Experimental results

When W (approximate value) is measured, the nanoindentation hardness is 6.6 GPa.
Researchers measured CrN (film, magnetron sputtered, before sulfurizing, 298 K) and found that its nanoindentation hardness is 21.35 GPa.
When TiFe0.125Co0.875Sb0.875Sn0.125 (polycrystal, half-Heusler, hot-pressed) is measured, the nanoindentation hardness is 8.7 GPa.
When Al2O3 (substrate, corrected for indentation size effect) is measured, the nanoindentation hardness is 25 GPa.
When CoCrFeNi (polycrystal, fcc, as-cast, 10 mN load, 298 K) is measured, the nanoindentation hardness is 3.8 GPa.
Researchers measured BN (film, cubic, 700 nm film, 100 nm indent depth) and found that its nanoindentation hardness is 68 GPa.
When TiN (film, filtered arc coating, 16.9 nm grains, (111) preferred orientation) is measured, the nanoindentation hardness is 33 GPa.
When Si ((111) face, at 100 uN load, near-surface) is measured, the nanoindentation hardness is 11.7 GPa.
Researchers measured SiO2 (amorphous, fused silica, Berkovich indenter, 50 mN maximum load) and found that its nanoindentation hardness is 9.54 GPa.
When Ta2O5 (film, anodic oxide on sputtered Ta, 480 nm, contact depth 50 nm, 298 K) is measured, the nanoindentation hardness is 5.3 GPa.
When C (film, approximate, sputtered at 30 mtorr Ar, 0.11 um thick on Si) is measured, the nanoindentation hardness is 23 GPa.
When W2N (film, fcc, 298 K) is measured, the nanoindentation hardness is 26 GPa.
When C (amorphous, film, diamondlike amorphous carbon, typical value, as-deposited undoped film, mixed sp3/sp2 bonding, under compressive stress, 298 K) is measured, the nanoindentation hardness is 45 GPa.
When TiN (film, 300 nm pulsed-laser-deposited film on Si(100), substrate influence possible) is measured, the nanoindentation hardness is 15 GPa.
Researchers measured Si ((100) face) and found that its nanoindentation hardness is 11.8 GPa.
When Ti2AlC (film, cold-sprayed coating, powder below 20 um) is measured, the nanoindentation hardness is 11.8 GPa.
When CdTe (bulk sample) is measured, the nanoindentation hardness is 0.8 GPa.
Researchers measured SiO2 (amorphous, film, dual ion beam sputtered) and found that its nanoindentation hardness is 9.5 GPa.
When SrTiO3 (Pm-3m, (111) face, cubic, Berkovich tip, 3000 uN load) is measured, the nanoindentation hardness is 11.1 GPa.
When Si ((100) face, about 10 mN load, 298 K) is measured, the nanoindentation hardness is 11.5 GPa.
When Si (polycrystal, lapped polysilicon, at 100 uN load, near-surface) is measured, the nanoindentation hardness is 12.5 GPa.
Researchers measured Al8.2Cr8.2Si8.2Ti8.2V8.2N59 (Fm-3m, film, NaCl type fcc) and found that its nanoindentation hardness is 31.2 GPa.
Researchers measured VN (film, fcc, sputtered single-layer film, 298 K) and found that its nanoindentation hardness is 9.7 GPa.
When TiB2 (film, sputtered coating on WC-Co) is measured, the nanoindentation hardness is 38 GPa.